composition & method & standard entropy [J/(mol K)] \\
\hline
BiCl3 (298.15 K) & experiment & 177 \\